Values from experiment

## Al2O3 (corundum)
Measured results
hardness: 2100 kgf/mm²